Values from experiment

formula	monoclinic angle β (measured) [°]
Eu2GeSe4 (powder, α, monoclinic, 296 K)	108.12
Nb5Se8Cl10 (monoclinic)	124.78
CdK2P2O7 (monoclinic)	106.41
NaBaPO4 (monoclinic)	90.1